Values from experiment

composition	interstitial migration energy (measured) [eV]
KBr (H centre (neutral halogen interstitial), thermally activated hopping, for Br)	0.09
BaF2 (Fm-3m, fluorite, for F)	0.72
KBr (negative interstitial ion, uncorrelated recombination stage near 21 K, second-order kinetics assumed, for Br)	0.06
Ge (interstitial Cu impurity in p-type Ge, from out-annealing rate of DLTS level, for Cu)	0.35
AgCl (Fm-3m, rocksalt, jump types not distinguished, no Debye-Hückel correction, for Ag)	0.16
PbF2 (Fm-3m, fluorite, for F)	0.5
Si (interstitial 3d impurity, migration enthalpy from diffusion, for Cr)	0.81
AgBr (non-collinear interstitialcy, for Ag)	0.28
Si (positively charged Fe, from Fe-B association reaction, for Fe)	0.85
Ge (impurity interstitial, p-type, from 220-270 K annealing, for In)	0.7
Ni (Fm-3m, fcc, for Ni)	0.15
Si (positively charged interstitial Fe, approximate, debated, for Fe)	0.69
AgCl (Fm-3m, rocksalt, noncollinear interstitialcy jump, for Ag)	0.132
Ag (fcc, for Ag)	0.088
AgCl (noncollinear interstitialcy, for Ag, 573 to 713 K)	0.13
Si (neutral interstitial, neutron-irradiated, phosphorus-doped, for Si, along [100], 550 K)	0.96
Al2O3 (for Al, along c)	4.84
PbF2 (β, for F)	0.7
SrF2 (for F)	1
RbAg4I5 (for Ag)	0.08